Cs₃Bi₂Br₉ has a wider bandgap (2.54 eV) than Cs₂SnS₁₄ (2.44 eV).